KCaF3 has a band gap of around 10.86 eV.

The valence and conduction bands of CsF are separated by 9.9 eV.